For PtTl2, the band gap is zero.

LaPtBN has a band gap of 0 eV. It is a metal.